InSb (heavy hole, along [110], 20 K) was studied experimentally, and its hole mass equals 0.42 m_e.
CuInSe2 (I-42d, chalcopyrite) was studied experimentally, and its hole mass equals 0.72 m_e.